Values from experiment

By experiment, one obtains for SiC (ceramic, hot-pressed with BeO addition, density 3.2 g/cm3) a thermal conductivity of 2.7 W/(cm K).
Measurements on P (polycrystal, black, 273.2 K) yield a thermal conductivity of 0.13 W/(cm K).
Measurements on Si (Fd-3m, diamond, 298 K) yield a thermal conductivity of 1.5 W/(cm K).
By experiment, one obtains for Cu (electrical copper) a thermal conductivity of 3.9 W/(cm K).
By experiment, one obtains for PtSb2 (total, 25% from carriers; 1-5e17 cm-3 electrically active impurities, 300 K) a thermal conductivity of 0.4 W/(cm K).
Measurements on MgAl2O4 (spinel, 373 K) yield a thermal conductivity of 0.15 W/(cm K).
By experiment, one obtains for Nd (hexagonal, 300 K) a thermal conductivity of 0.16 W/(cm K).
By experiment, one obtains for Fe (1000 K) a thermal conductivity of 0.33 W/(cm K).
Measurements on GaSb (cubic) yield a thermal conductivity of 0.32 W/(cm K).
By experiment, one obtains for Mg0.97Ni0.03O (ceramic, solid solution, corrected to zero porosity, 579.2 K) a thermal conductivity of 0.1 W/(cm K).
By experiment, one obtains for InSb (electrical conductivity 2000 S/cm, 298 K) a thermal conductivity of 0.17 W/(cm K).
Measurements on Cu (Fm-3m, fcc, 295 K) yield a thermal conductivity of 4.2 W/(cm K).
Measurements on SrZrO3 (ceramic, 88% dense, 298.2 K) yield a thermal conductivity of 0.023 W/(cm K).
By experiment, one obtains for Al (solid at its freezing point, 934 K) a thermal conductivity of 2.1 W/(cm K).
By experiment, one obtains for UO2 (Fm-3m, fluorite, at theoretical density, 1273 K) a thermal conductivity of 0.035 W/(cm K).
By experiment, one obtains for KH2AsO4 (tetragonal, along c, 109.9 K) a thermal conductivity of 0.015 W/(cm K).
By experiment, one obtains for Ag (fcc, 298 K) a thermal conductivity of 4.3 W/(cm K).
Measurements on AlN (ceramic, hot-pressed at 1800 C with 0.5% Si and 0.5% MgO additives) yield a thermal conductivity of 0.63 W/(cm K).
By experiment, one obtains for Al (low temperature, purity-dependent, 4.2 K) a thermal conductivity of 26 W/(cm K).
By experiment, one obtains for ZnO (300 K) a thermal conductivity of 0.54 W/(cm K).
Measurements on ZrH1.5 (60 at.% H; data scatter, 991.7 K) yield a thermal conductivity of 0.14 W/(cm K).
Measurements on Ag (at least 99.9% pure, 800 K) yield a thermal conductivity of 3.9 W/(cm K).
Measurements on SiC (298 K) yield a thermal conductivity of 2.2 W/(cm K).
By experiment, one obtains for Ce (4.2 K) a thermal conductivity of 0.0048 W/(cm K).